## CaHPO4(H2O)2 (brushite)
Measured results
unit cell: b = 15.18 Å, c = 6.2 Å

## Rh0.7Cr0.3 (P63/mmc, ε hcp, quenched from 900 °C)
Measured results
unit cell: a = 2.687 Å, c = 4.287 Å

## Fe2.121Ca0.75Mn0.081Mg0.048Al2(SiO4)3 (Ia-3d, garnet (almandine), natural lunar grain)
Measured results
unit cell: a = 11.624 Å

## ZnO (film, textured sputtered film under residual tensile strain along c, 30% O2 in plasma gas)
Measured results
unit cell: c = 5.221 Å

## Hg0.66Pb0.33Ba2Ca2Cu3O8 (1223, nominal composition)
Measured results
unit cell: a = 3.849 Å, c = 15.86 Å

## Ga (α, orthorhombic)
Measured results
unit cell: a = 4.519 Å, b = 7.657 Å, c = 4.526 Å

## DyGdLuTbTm (P63/mmc, hcp)
Measured results
unit cell: a = 3.59 Å, c = 5.65 Å

## GeP3 (R-3m, SnP3 type, high-pressure phase, hexagonal axes)
Measured results
unit cell: a = 6.989 Å, c = 9.986 Å

## Ca3Co4O9 (misfit-layered monoclinic)
Measured results
unit cell: a = 4.834 Å, c = 10.844 Å

## Si2ON2 (orthorhombic)
Measured results
unit cell: a = 8.84 Å, b = 5.48 Å

## AgZn2InS4 (P63mc, wurtzite type)
Measured results
unit cell: a = 3.944 Å, c = 6.459 Å

## Fe3O4 (Fd-3m, magnetite, inverse spinel, natural crystal, trace Al and Ti)
Measured results
unit cell: a = 8.396 Å

## HoFe2Si2 (I4/mmm, ThCr2Si2 type)
Measured results
unit cell: a = 3.901 Å, c = 9.921 Å

## CoPS (pyrite type, possibly high-temperature form, 298 K)
Measured results
unit cell: a = 5.422 Å

## Li5SiAs3 (cubic, disordered fluorite-related)
Measured results
unit cell: a = 6.055 Å

## CrSi2 (C40)
Measured results
unit cell: a = 4.43 Å, c = 6.36 Å

## GaSe (rhombohedral, 12 atoms per hexagonal cell, Se-rich, 52 to 53.5 at.% Se)
Measured results
unit cell: a = 3.75 Å, c = 23.91 Å

## Mg7AlFe(OH)18Ca(SO4)2(H2O)12 (wermlandite)
Measured results
unit cell: a = 9.303 Å, c = 22.57 Å

## Mg0.8Cd0.2 (P63/mmc, hcp (A3))
Measured results
unit cell: a = 3.19 Å, c = 5.16 Å

## Li (Im-3m, bcc, 298 K)
Measured results
unit cell: a = 3.51 Å

## B2O (rhombohedral, graphite type)
Measured results
unit cell: a = 7.98 Å, c = 9.09 Å

## Pb5.92Bi2.06S9 (aschamalmite)
Measured results
unit cell: a = 13.71 Å, b = 4.09 Å, c = 31.43 Å

## InBi (P4/nmm, tetragonal PbO (B10) type)
Measured results
unit cell: a = 5.015 Å

## Na2Mg(SO4)2(H2O)4 (blödite)
Measured results
unit cell: a = 11.128 Å, b = 8.246 Å, c = 5.543 Å